ErFe10Cr2 (I4/mmm, ThMn12 type, 77 K) by measurement -> saturation moment per atom 0.785 μB
DyMn2Si2 (I4/mmm, powder, ThCr2Si2 type, at 20 kOe, 4.2 K) by measurement -> saturation moment per atom 1.31 μB
CuCr2S4 (Fd-3m, spinel, 4 K) by measurement -> saturation moment per atom 0.654 μB
Pr2Fe14B (near 0 K) by measurement -> saturation moment per atom 2.21 μB
Pr5Co19B6 (in 6.5 T, 5 K) by measurement -> saturation moment per atom 0.79 μB
LaCoO3 (film, epitaxially strained on LSAT(111), 10 K) by measurement -> saturation moment per atom 0.14 μB
Mg1.3Fe1.4Ti0.3O4 (Fd-3m, polycrystal, spinel, slowly cooled from 1200 C) by measurement -> saturation moment per atom 0.137 μB
Li0.5Fe2.5O4 (spinel) by measurement -> saturation moment per atom 0.353 μB
Sn0.95Mn0.05O2 (P42/mnm, ceramic, rutile, room temperature, printed per Mn, 298 K) by measurement -> saturation moment per atom 0.00183 μB
Pr2Fe6Co8B (powder, extrapolated to 1/H = 0, 77 K) by measurement -> saturation moment per atom 1.78 μB
BaFe12O19 (polycrystal, M-type hexaferrite, approximate, from saturation magnetisation, 4.2 K) by measurement -> saturation moment per atom 0.625 μB
Gd3Al2 (polycrystal) by measurement -> saturation moment per atom 4.29 μB
EuO by measurement -> saturation moment per atom 3.5 μB
Fe2MnAl (Fm-3m, L2_1) by measurement -> saturation moment per atom 0.395 μB
NdCo2B2 by measurement -> saturation moment per atom 0.252 μB
YCo3NiB (at 9 T, 4.2 K) by measurement -> saturation moment per atom 0.283 μB